Measured properties

Si (in vacuum, extrapolated to zero C and O content, 295.65 K) was studied experimentally, and its unit cell equals a = 5.431 Å.

As measured, Ce4Si3S12 (trigonal) is found to have a unit cell of a = 19.174 Å.